Experimental results

Measurements on Be yield a transverse speed of sound of 8.97 km/s.

Measurements on Ge (293 K) yield a transverse speed of sound of 3.1 km/s.

Measurements on Fe0.92O (298 K) yield a transverse speed of sound of 2.85 km/s.

By experiment, one obtains for Mg0.85Fe0.15SiO3 (orthopyroxene, displacement along [010], along [001]) a transverse speed of sound of 4.99 km/s.